Values from experiment

When B4C (fibre) is measured, the melting point is 2450 °C.
When ZnDy2S4 (orthorhombic, congruent) is measured, the melting point is 1530 °C.